Laboratory data

formula	electron mass (experimental) [m_e]
HgTe (film, 3e+15 carriers per cm³, bulk (3D) electrons, (112) MBE film 2 um thick)	0.025